$E_g$(Y2O3) = 5.6 eV.

The conduction band of Ca2SnO4 lies approximately 5.05 eV above its valence band.